According to lab measurements, CeO2 (activation energy of oxygen vacancy diffusion within single grains, for O, 253 to 433 K) has a vacancy migration energy of 0.59 eV.

In the laboratory, Si (neutral vacancy, cryogenic temperatures, for Si) shows a vacancy migration energy of 0.45 eV.

In the laboratory, Si (doubly positive vacancy V2+) shows a vacancy migration energy of 0.32 eV.

According to lab measurements, Al2O3 (for Al) has a vacancy migration energy of 3.78 eV.

In the laboratory, Si (approximate, single vacancy) shows a vacancy migration energy of 0.3 eV.

According to lab measurements, ZnSe (electron-irradiated, for Zn) has a vacancy migration energy of 1.26 eV.

According to lab measurements, KBr (anion vacancy, for Br) has a vacancy migration energy of 0.87 eV.

In the laboratory, ZnS (Zn vacancy, annealing at about 100 C, for Zn) shows a vacancy migration energy of 1.04 eV.

According to lab measurements, LaGaO3 (perovskite, for O) has a vacancy migration energy of 0.79 eV.

According to lab measurements, Au (diffusion activation energy minus vacancy formation energy) has a vacancy migration energy of 0.82 eV.

In the laboratory, KCl (free vacancy, enthalpy, for Cl) shows a vacancy migration energy of 0.92 eV.

According to lab measurements, Pt (Fm-3m, fcc, monovacancy) has a vacancy migration energy of 1.42 eV.

In the laboratory, Zr (P63/mmc, hcp) shows a vacancy migration energy of 1 eV.

In the laboratory, Se (derived from tracer self-diffusion, along c) shows a vacancy migration energy of 0.5 eV.

According to lab measurements, LiH (for Li, 513 to 903 K) has a vacancy migration energy of 0.53 eV.

In the laboratory, Th0.95Ce0.05O2 (for O) shows a vacancy migration energy of 1.25 eV.

In the laboratory, NaF (analysis including long-range electrostatic interactions, for Na) shows a vacancy migration energy of 0.95 eV.

According to lab measurements, AgBr (migration enthalpy, for Ag) has a vacancy migration energy of 0.325 eV.

In the laboratory, W (Im-3m, bcc) shows a vacancy migration energy of 1.78 eV.

According to lab measurements, Au (single vacancy) has a vacancy migration energy of 0.89 eV.

In the laboratory, W (average of experimental values) shows a vacancy migration energy of 1.7 eV.

According to lab measurements, NaCl (for Na) has a vacancy migration energy of 0.72 eV.

In the laboratory, NaF (Fm-3m, rock salt, for F) shows a vacancy migration energy of 1.4 eV.

In the laboratory, ZrO2 (doubly positive vacancy, for O) shows a vacancy migration energy of 1.3 eV.